compound	activation energy of diffusion (measured) [kJ/mol]
Cu (for Fe, 733 to 1343 K)	217.7
Na (polycrystal, for Tl, 297 to 356 K)	42.62
SiO2 (amorphous, fused silica, molecular oxygen permeation, for O2, 1223 to 1373 K)	113
Cu0.85Zn0.15 (α, chemical interdiffusion coefficient, for Zn, 973 to 1183 K)	170.8